Reported measurements

## NH4H2PO4 (tetragonal, decomposes above melting point)
Experimental results
melting point: 180 °C

## Na2SnF4
Experimental results
melting point: 273 °C

## B16H20 (approximate)
Experimental results
melting point: 110 °C

## InMn3I9 (incongruent, metastable phase)
Experimental results
melting point: 335 °C